Values from experiment

As measured, LaInO3 (orthorhombic, Pnma setting) is found to have a unit cell of a = 5.94 Å, b = 8.22 Å, c = 5.72 Å.

Sr3HoCrO6 (R-3c, K4CdCl6 type) was studied experimentally, and its unit cell equals a = 9.78 Å, c = 11.31 Å.